- BeAl2O4 (chrysoberyl, along obtuse bisector of optic axes, 313 K): linear thermal expansion coefficient (lab-measured) 6.01 10⁻⁶/K
- W (1273 K): linear thermal expansion coefficient (lab-measured) 4.57 10⁻⁶/K
- HfB2 (ceramic, 298 to 373 K): linear thermal expansion coefficient (lab-measured) 6 10⁻⁶/K
- Rh (Fm-3m, cubic close packed, 296 to 373 K): linear thermal expansion coefficient (lab-measured) 8.29 10⁻⁶/K
- BaZr0.8Y0.2O3 (perovskite, oxygen-deficient (O3-delta), dry Ar, 303 to 1273 K): linear thermal expansion coefficient (lab-measured) 10.1 10⁻⁶/K
- LiAlSi3O8 (polycrystal, 293 to 1273 K): linear thermal expansion coefficient (lab-measured) 0.5 10⁻⁶/K
- KCl: linear thermal expansion coefficient (lab-measured) 38 10⁻⁶/K
- Nb3Sn (Pm-3n, powder, A15, 300 to 1000 K): linear thermal expansion coefficient (lab-measured) 7.69 10⁻⁶/K
- Y2BaCuO5 (powder, along c, 298 to 723 K): linear thermal expansion coefficient (lab-measured) 9.8 10⁻⁶/K
- SiO2 (quartz, peak value just below the low-high quartz transition, along c, 840 K): linear thermal expansion coefficient (lab-measured) 23 10⁻⁶/K
- Mn (298 K): linear thermal expansion coefficient (lab-measured) 22.6 10⁻⁶/K
- CsI: linear thermal expansion coefficient (lab-measured) 55 10⁻⁶/K
- Fe (polycrystal, ingot iron, 99.9+% Fe, 273 to 373 K): linear thermal expansion coefficient (lab-measured) 12.2 10⁻⁶/K
- MgMn2O4 (spinel, mean value): linear thermal expansion coefficient (lab-measured) 8.7 10⁻⁶/K
- PuO2 (Fm-3m, fluorite, 293 to 1273 K): linear thermal expansion coefficient (lab-measured) 11.4 10⁻⁶/K
- Cu3SbSe4 (300 K): linear thermal expansion coefficient (lab-measured) 12.4 10⁻⁶/K
- ZrO2 (293 to 1273 K): linear thermal expansion coefficient (lab-measured) 6.6 10⁻⁶/K
- Al2O3 (alundum): linear thermal expansion coefficient (lab-measured) 8.7 10⁻⁶/K
- BaAl2O4 (298 to 1273 K): linear thermal expansion coefficient (lab-measured) 7.48 10⁻⁶/K
- SiO2 (low quartz, 823 K): linear thermal expansion coefficient (lab-measured) 56.7 10⁻⁶/K
- K0.835Na0.165AlSi3O8 (microcline, along a, 273 to 373 K): linear thermal expansion coefficient (lab-measured) 14.96 10⁻⁶/K
- HfMnMo3O12 (Pnma, ceramic, orthorhombic, 420 to 700 K): linear thermal expansion coefficient (lab-measured) -3.8 10⁻⁶/K
- LiAlSi2O6 (spodumene, along c, 297 to 1033 K): linear thermal expansion coefficient (lab-measured) 4.8 10⁻⁶/K
- ZnO (P63mc, wurtzite, along c, 293 K): linear thermal expansion coefficient (lab-measured) 2.8 10⁻⁶/K
- VO2 (P42/mnm, rutile, high-temperature, average over directions, 459 to 470 K): linear thermal expansion coefficient (lab-measured) 17.1 10⁻⁶/K
- (Fe0.97Mn0.03)3C (polycrystal, cementite, mean from 293 K to Curie temperature, along b, 293 K): linear thermal expansion coefficient (lab-measured) 1 10⁻⁶/K
- Ti (polycrystal, commercially pure, typical mean, 273 to 373 K): linear thermal expansion coefficient (lab-measured) 8.6 10⁻⁶/K
- BaO (Fm-3m, NaCl type, mean coefficient on heating, labelled alpha-1000): linear thermal expansion coefficient (lab-measured) 17.8 10⁻⁶/K
- LaNbO4 (C2/c, fergusonite, undoped, on cooling, 298 to 773 K): linear thermal expansion coefficient (lab-measured) 14 10⁻⁶/K
- WC (673 K): linear thermal expansion coefficient (lab-measured) 4.3 10⁻⁶/K
- Cu (Fm-3m, fcc, 298 to 773 K): linear thermal expansion coefficient (lab-measured) 18.5 10⁻⁶/K
- Kr (fcc, varies rapidly with temperature, 60 K): linear thermal expansion coefficient (lab-measured) 300 10⁻⁶/K